Experiments find that Al (commercially pure) has a linear thermal expansion coefficient of 23 10⁻⁶/K. Experiment gives LiB3O5 (Pna21, x, y, z axes as labelled in source, along z) a linear thermal expansion coefficient of 34 10⁻⁶/K. Experiments find that Be (P63/mmc, α, hcp, in the basal plane, 300 K) has a linear thermal expansion coefficient of 12.4 10⁻⁶/K. Experiment gives H2O (ice, near room temperature heading, ice below 273 K) a linear thermal expansion coefficient of 51 10⁻⁶/K. Experiment gives Y3Ga5O12 (Ia-3d, garnet, approximate average of literature data, 298 K) a linear thermal expansion coefficient of 4.5 10⁻⁶/K. Experiment gives Nb (500 K) a linear thermal expansion coefficient of 7.8 10⁻⁶/K. Experiment gives HfB2 (hexagonal) a linear thermal expansion coefficient of 5.7 10⁻⁶/K. Experiments find that HfB2 (P6/mmm, AlB2 type, 298 to 1273 K) has a linear thermal expansion coefficient of 5.54 10⁻⁶/K. Experiment gives Al (99.99% Al, mean over range, 283 to 333 K) a linear thermal expansion coefficient of 22.06 10⁻⁶/K. Experiments find that CaAl2Si2O8 (anorthite, mean coefficient) has a linear thermal expansion coefficient of 4.3 10⁻⁶/K. Experiments find that Al2O3 (sapphire, in the basal plane) has a linear thermal expansion coefficient of 7.7 10⁻⁶/K. Experiment gives BaZr0.7Ce0.2Y0.1O3 (oxygen-deficient, dry Ar, cooling 5 K/min, 1023 to 1233 K) a linear thermal expansion coefficient of 9.3 10⁻⁶/K.